When CaI2(H2O)6 (hexagonal, 298 K) is measured, the density is 2550 kg/m³.
Researchers measured Ca5Si5.5O17H2(H2O)8 (1.4-nm tobermorite) and found that its density is 2224 kg/m³.
Researchers measured Mg (P63/mmc, hcp (A3), solid at melting point, 923 K) and found that its density is 1646.8 kg/m³.
When Tl (293 K) is measured, the density is 11850 kg/m³.
Researchers measured CdSe and found that its density is 5760 kg/m³.
Researchers measured Ce0.8Gd0.2O1.9 (from lattice constants, 298 K) and found that its density is 7227 kg/m³.
When Mg (>99% purity) is measured, the density is 1740 kg/m³.
Researchers measured Gd (α (hcp), 297 K) and found that its density is 7901 kg/m³.
Researchers measured Pb (milled) and found that its density is 11300 kg/m³.
When CoV2O4 (Fd-3m) is measured, the density is 4950 kg/m³.
Researchers measured Mn7O13(H2O)5 (δ-MnO2, hexagonal, 293 K) and found that its density is 3660 kg/m³.
When Lu (polycrystal, 600 K) is measured, the density is 9740 kg/m³.